Experimental results

Al2S3 (β, disordered wurtzite-like) | experimental | unit cell c = 5.83 Å
La2CuO4 (orthorhombic, distorted K2NiF4 type, Abma setting) | experimental | unit cell a = 5.41 Å, b = 5.37 Å, c = 13.15 Å